{"formula": "Ge (at zero wave vector)", "source": "measured", "bulk plasmon energy [eV]": 16.2}
{"formula": "GaAs", "source": "measured", "bulk plasmon energy [eV]": 15.8}
{"formula": "Pb (most intense loss band)", "source": "measured", "bulk plasmon energy [eV]": 13}
{"formula": "SiO2 (average from 2p loss, variable)", "source": "measured", "bulk plasmon energy [eV]": 23}
{"formula": "Ag", "source": "measured", "bulk plasmon energy [eV]": 3.74}
{"formula": "TiN0.8", "source": "measured", "bulk plasmon energy [eV]": 23}
{"formula": "Si (most intense loss band)", "source": "measured", "bulk plasmon energy [eV]": 17}
{"formula": "C (graphite, pi plasmon, not the pi+sigma plasmon)", "source": "measured", "bulk plasmon energy [eV]": 7}
{"formula": "Al (spacing of Al 2s loss peaks)", "source": "measured", "bulk plasmon energy [eV]": 15}
{"formula": "InSb", "source": "measured", "bulk plasmon energy [eV]": 14}
{"formula": "KCl (Fm-3m, NaCl structure)", "source": "measured", "bulk plasmon energy [eV]": 13.8}
{"formula": "C70 (fullerene solid, pi plasmon only)", "source": "measured", "bulk plasmon energy [eV]": 6.2}
{"formula": "Ag (screened by bound electrons)", "source": "measured", "bulk plasmon energy [eV]": 3.9}
{"formula": "K (averaged over plasmon momenta, slightly above long-wavelength limit)", "source": "measured", "bulk plasmon energy [eV]": 3.9}
{"formula": "GaP", "source": "measured", "bulk plasmon energy [eV]": 16.6}
{"formula": "In2O3", "source": "measured", "bulk plasmon energy [eV]": 18.5}
{"formula": "C (graphite, pi+sigma plasmon, approximate, peak of energy loss function)", "source": "measured", "bulk plasmon energy [eV]": 25}
{"formula": "Yb (clean surface, 1000 eV primary energy)", "source": "measured", "bulk plasmon energy [eV]": 9}
{"formula": "TiTe2 (all 16 valence electrons, q perpendicular to c, in the basal plane)", "source": "measured", "bulk plasmon energy [eV]": 18.3}
{"formula": "Al (film, 45 keV electrons, peak spacing)", "source": "measured", "bulk plasmon energy [eV]": 15}
{"formula": "NaCl", "source": "measured", "bulk plasmon energy [eV]": 16}
{"formula": "Zr", "source": "measured", "bulk plasmon energy [eV]": 16.6}
{"formula": "Ag (volume plasma resonance where real permittivity crosses zero)", "source": "measured", "bulk plasmon energy [eV]": 3.8}
{"formula": "Eu", "source": "measured", "bulk plasmon energy [eV]": 8.5}
{"formula": "SiO2 (amorphous, film)", "source": "measured", "bulk plasmon energy [eV]": 22.5}
{"formula": "Ge (crystalline)", "source": "measured", "bulk plasmon energy [eV]": 15.9}
{"formula": "Sn (I41/amd, white tin)", "source": "measured", "bulk plasmon energy [eV]": 14.1}
{"formula": "Sb", "source": "measured", "bulk plasmon energy [eV]": 16.4}
{"formula": "Si (approximate value, substrate in thin stack)", "source": "measured", "bulk plasmon energy [eV]": 17}
{"formula": "TiC", "source": "measured", "bulk plasmon energy [eV]": 23.8}
{"formula": "SiC (α)", "source": "measured", "bulk plasmon energy [eV]": 21.5}
{"formula": "Pd", "source": "measured", "bulk plasmon energy [eV]": 7}